Values from experiment

In the laboratory, TiO2 (at 1.4e+06 nm, millimetre-wave) shows a refractive index of 9.4. According to lab measurements, Ba2NaNb5O15 (at 1064.2 nm, point group mm2, greatest principal value) has a refractive index of 2.2584. In the laboratory, NaMg3Al6(BO3)3Si6O18(OH)4 (at 589 nm, dravite, single value) shows a refractive index of 1.65. In the laboratory, Na3Mg(PO4)(CO3) (P21/m, at 589 nm, bradleyite, least principal value) shows a refractive index of 1.49.